Laboratory data

Q: What heat capacity has been measured for NaAlSi3O8 (albite, 298 K)?
A: 204.7 J/(mol K).

Task: give the experimental result for CoO (300 K).
Answer: heat capacity 54.82 J/(mol K)

Task: give the experimental result for InSb (F-43m, sphalerite, 298.2 K).
Answer: heat capacity 49.4 J/(mol K)

Q: What heat capacity has been measured for CuAl2O4 (298 K)?
A: 127.09 J/(mol K).

Task: give the experimental result for Cu (Fm-3m, fcc, 293 K).
Answer: heat capacity 24.5 J/(mol K)

Q: What heat capacity has been measured for Au (commercial purity, 298 K)?
A: 25.2 J/(mol K).

Q: What heat capacity has been measured for SnO2 (298.15 K)?
A: 52.63 J/(mol K).

Q: What heat capacity has been measured for Ru (P63/mmc, hcp, 273 K)?
A: 23.2 J/(mol K).

Q: What heat capacity has been measured for P (white, 298.15 K)?
A: 23.84 J/(mol K).

Q: What heat capacity has been measured for Tb (293 K)?
A: 29.2 J/(mol K).

Q: What heat capacity has been measured for MnWO4 (298 K)?
A: 124.08 J/(mol K).

Task: give the experimental result for Cs (300 K).
Answer: heat capacity 31.8 J/(mol K)

Task: give the experimental result for ZnFe2O4 (Fd-3m, spinel).
Answer: heat capacity 140 J/(mol K)

Task: give the experimental result for CoSO4(H2O)7 (298 K).
Answer: heat capacity 390.49 J/(mol K)

Task: give the experimental result for NbC0.88 (disordered state, 298.16 K).
Answer: heat capacity 34.7 J/(mol K)

Task: give the experimental result for FeSO4 (298 K).
Answer: heat capacity 100.5 J/(mol K)

Task: give the experimental result for MgCO3 (R-3c, calcite type, 298 K).
Answer: heat capacity 75.55 J/(mol K)

Task: give the experimental result for MnCl2 (298 K).
Answer: heat capacity 72.9 J/(mol K)

Task: give the experimental result for Cu2S (mean over 0-100 C, 273 to 373 K).
Answer: heat capacity 80.7 J/(mol K)

Task: give the experimental result for Ti2O3 (α, 99.4% pure sample, 298.16 K).
Answer: heat capacity 97.3 J/(mol K)

Task: give the experimental result for Na2CO3(H2O)7 (298 K).
Answer: heat capacity 432.5 J/(mol K)

Task: give the experimental result for CrO3 (298 K).
Answer: heat capacity 69.3 J/(mol K)

Q: What heat capacity has been measured for Be(OH)2 (298 K)?
A: 65 J/(mol K).

Task: give the experimental result for Al2O3 (γ, 298.15 K).
Answer: heat capacity 82.98 J/(mol K)